compound	unit cell (experimental)
La0.8Sr0.2Ga0.8Mg0.2O2.8 (orthorhombic)	a = 5.498 Å, b = 7.792 Å, c = 5.533 Å
FeTiO3 (R-3, ilmenite, synthetic)	a = 5.087 Å, c = 14.085 Å